Reported measurements

[measured] Pt (film, deposited at 77 K, disordered, unannealed): work function = 5.48 eV
[measured] Pd (average of literature values): work function = 4.98 eV
[measured] Mg (polycrystal or average over low-index faces): work function = 3.66 eV
[measured] C (monolayer, graphene): work function = 4.2 eV
[measured] InAs (300 K): work function = 4.55 eV
[measured] Mg: work function = 3.58 eV
[measured] Ag: work function = 4.51 eV
[measured] U (Im-3m, γ): work function = 3.39 eV